GaAs (at 619.9 nm, derived from measured pseudo-optical function) was studied experimentally, and its reflectance equals 34.9 %.
Ta (at 248 nm) was studied experimentally, and its reflectance equals 41.6 %.
As measured, HgTe (F-43m, at 580 nm, coloradoite) is found to have a reflectance of 37 %.
FeS2 (Pa-3, at 640 nm, pyrite) was studied experimentally, and its reflectance equals 56 %.
As measured, NiSbS (P213, at 640 nm, ullmannite) is found to have a reflectance of 46 %.
Ti (film, at 630 nm) was studied experimentally, and its reflectance equals 55.6 %.
As measured, Au (film, at 1500 nm, freshly evaporated opaque film) is found to have a reflectance of 99 %.
Fe2O3 (at 589 nm, hematite, minimum over orientations, anisotropic) was studied experimentally, and its reflectance equals 24 %.
As measured, UO2 (Fm-3m, at 546 nm, uraninite, fluorite type, natural mineral, polished section) is found to have a reflectance of 16 %.
Mo (at 400 nm, polished, arc melted, relative to magnesium carbonate, 9° incidence, 298 K) was studied experimentally, and its reflectance equals 52 %.
As measured, Ag3SbS3 (at 1000 nm, pyrargyrite, mean over grains, unpolarised light) is found to have a reflectance of 24 %.
Fe2TiO4 (Fd-3m, at 546 nm, ulvöspinel, inverse spinel) was studied experimentally, and its reflectance equals 17.6 %.
Al (at 193 nm) was studied experimentally, and its reflectance equals 93 %.
As measured, GaAs (at 500 nm, crystalline, typical value, 298 K) is found to have a reflectance of 39 %.
As measured, Al2Mg3 (at 546 nm) is found to have a reflectance of 85.1 %.
As measured, Bi2Se3 (R-3m, at 400 nm, paraguanajuatite, R2, higher of two polarisations, natural mineral) is found to have a reflectance of 51.7 %.